{"formula": "Ni (10 g load, mechanically polished)", "source": "measured", "Vickers hardness [kgf/mm²]": 124}
{"formula": "CrN", "source": "measured", "Vickers hardness [kgf/mm²]": 1090}
{"formula": "Ni3Al (Pm-3m, powder, L12, rapidly solidified powder, annealed at 800 C)", "source": "measured", "Vickers hardness [kgf/mm²]": 363}
{"formula": "Cu (free-air ball melted from bonding wire)", "source": "measured", "Vickers hardness [kgf/mm²]": 84}
{"formula": "W (annealed, 99.89% pure, microhardness)", "source": "measured", "Vickers hardness [kgf/mm²]": 250}
{"formula": "YC2 (polycrystal, arc-melted, 50-300 g load, under oil)", "source": "measured", "Vickers hardness [kgf/mm²]": 510}
{"formula": "Mo0.975Pt0.025 (77 K)", "source": "measured", "Vickers hardness [kgf/mm²]": 592}
{"formula": "HfN (HV 0.05 (50 gf load))", "source": "measured", "Vickers hardness [kgf/mm²]": 1700}